Measured properties

compound	Vickers hardness (measured) [kgf/mm²]
ZrB2	2254